Reported measurements

Sb (3d5/2, for Sb) by measurement -> core-level binding energy 528.2 eV
Cr2O3 (1s, C 1s at 284.8 eV, for O) by measurement -> core-level binding energy 529.8 eV
Si (2p, clean (100) substrate, for Si) by measurement -> core-level binding energy 99.1 eV
Mo (N2,3, for Mo) by measurement -> core-level binding energy 35 eV
Si (2p, approximate, for Si) by measurement -> core-level binding energy 99 eV
KCl (3p, charging-corrected, relative to vacuum, for K) by measurement -> core-level binding energy 21.4 eV
Ga (3d5/2, relative to Fermi level, for Ga) by measurement -> core-level binding energy 18.34 eV
Cr2O3 (2p3/2, C 1s at 284.8 eV, for Cr) by measurement -> core-level binding energy 576 eV